Values from experiment

## Si3N4 (ceramic, β, hot-pressed, parallel to pressing direction)
Measured results
Young's modulus: 307 GPa

## ThO2 (zero porosity, derived from single-crystal data)
Measured results
Young's modulus: 249.1 GPa